compound, source, thermal conductivity [W/(m K)]
TaB2 (2300 K), experimental, 36.2